- U (orthorhombic, adiabatic, 298 K): elastic constant C11 (lab-measured) 214.7 GPa
- ZnSe (cubic, 293 K): elastic constant C11 (lab-measured) 81 GPa
- Si (298 K): elastic constant C11 (lab-measured) 165.78 GPa
- AlSb (F-43m, sphalerite, 300 K): elastic constant C11 (lab-measured) 89.39 GPa
- NaCl (adiabatic, 300 K): elastic constant C11 (lab-measured) 49.6 GPa
- CsCl (Pm-3m, CsCl type, 286 K): elastic constant C11 (lab-measured) 36.83 GPa
- Ge (cubic, adiabatic, 298 K): elastic constant C11 (lab-measured) 128 GPa
- SiC (α (hexagonal), 298 K): elastic constant C11 (lab-measured) 502 GPa
- NaAl(SO4)2(H2O)12 (298 K): elastic constant C11 (lab-measured) 35.14 GPa
- TlBr (cubic, 298 K): elastic constant C11 (lab-measured) 37.6 GPa
- AlAs (F-43m, zincblende, 298 K): elastic constant C11 (lab-measured) 119 GPa
- CoO (Fm-3m, NaCl structure): elastic constant C11 (lab-measured) 256 GPa
- MgCuZn: elastic constant C11 (lab-measured) 134 GPa
- Ag (Fm-3m, fcc, 298 K): elastic constant C11 (lab-measured) 124 GPa
- Ti0.72V0.28 (Im-3m, bcc, 300 K): elastic constant C11 (lab-measured) 141.1 GPa
- MgO (298 K): elastic constant C11 (lab-measured) 297.08 GPa